Experimental results

- SiC (P63mc, film, 4H, Ti on cubic site, n-type epilayer, for Ti): defect level below the conduction band (lab-measured) 0.17 eV
- SiC (P63mc, 4H, acceptor, shallower of two Ti levels, for Ti): defect level below the conduction band (lab-measured) 0.11 eV
- ZnO (P63mc, ceramic, wurtzite, doubly charged donor, grain-boundary trap in varistor ceramic, approximate, for Zn interstitial): defect level below the conduction band (lab-measured) 0.26 eV
- Si (acceptor, 0/- transition, for vacancy-oxygen pair (A center)): defect level below the conduction band (lab-measured) 0.17 eV
- Si (donor, after annealing near 450 C, for O thermal donor): defect level below the conduction band (lab-measured) 0.06 eV
- SiC (P63mc, 4H, EH6/7 level (IN9 peak), tentative assignment to C vacancy, Al-implanted and annealed at 1700 C, for C vacancy): defect level below the conduction band (lab-measured) 1.6 eV
- Si (for Co): defect level below the conduction band (lab-measured) 0.44 eV
- Si (acceptor, for Fe-B pair): defect level below the conduction band (lab-measured) 0.27 eV